Measurements on CaCO3 (for C, 879 to 1121 K) yield an activation energy of diffusion of 2.51 eV.

Measurements on Cu (fcc, for D, 723 to 1073 K) yield an activation energy of diffusion of 0.38 eV.